formula, source, refractive index
"RbMnCl3 (P63/mmc, at 579.1 nm, hexagonal, in the basal plane)", measured, 1.6923
"Ca5(PO4)3F (P63/m, at 589 nm, fluorapatite, flux-grown, near stoichiometric, in the basal plane)", measured, 1.633
"K2H(IO3)2Cl (at 1060 nm, along c, 298 K)", measured, 1.74
"Na2Al2Si3O10(H2O)2 (Fdd2, at 589 nm, natrolite, greatest principal value)", measured, 1.493
"Na0.25Ca0.75Al1.75Si2.25O8 (at 589 nm, bytownite, least principal value)", measured, 1.564
"FeSO4(H2O)7 (P21/c, at 589 nm, melanterite, least principal value)", measured, 1.47
"MgO (Fm-3m, at 589 nm, periclase)", measured, 1.736
"(NH4)2Zn(SO4)2(H2O)6 (at 431 nm, least principal value)", measured, 1.4987